RaCl2 by measurement -> melting point 1000 °C
NaClO4(H2O)1 by measurement -> melting point 50.8 °C
La3Ga5.5Ta0.5O14 by measurement -> melting point 1510 °C
TlBr by measurement -> melting point 460 °C
FeS2 (Pa-3, pyrite, incongruent) by measurement -> melting point 743 °C
ZnI2(H2O)2 (metastable) by measurement -> melting point 27 °C
BN by measurement -> melting point 2967 °C
SnNiSe2 (incongruent) by measurement -> melting point 730 °C
TeF6 by measurement -> melting point -37.8 °C
CoBr2(H2O)6 by measurement -> melting point 47 °C
InSb (zinc blende) by measurement -> melting point 535 °C
GeS by measurement -> melting point 655 °C